Reported measurements

composition & method & hyperfine field [T] \\
\hline
EuTe (antiferromagnetic state, for Eu) & experiment & 26 \\
Gd20Y30Ag50 (amorphous, approximate value, for Gd, 4.2 K) & experiment & 10 \\
Fe3O4 (Fd-3m, spinel, A site (tetrahedral), for Fe, 300 K) & experiment & 49.6 \\
FeOOH (Pnma, goethite, natural iron ore, for Fe, 298 K) & experiment & 38 \\
Fe2O3 (hematite, approximate, natural hematite in Martian rocks and soils, for Fe, 190 to 270 K) & experiment & 52 \\
Y3Fe5O12 (Ia-3d, powder, garnet, tetrahedral 24(d) site, for Fe, 298 K) & experiment & 39.4 \\
La2Fe14B (4e site, for Fe, 298 K) & experiment & 28.2 \\
FeCl2 (rhombohedral, well below Néel temperature, for Fe) & experiment & 0.45 \\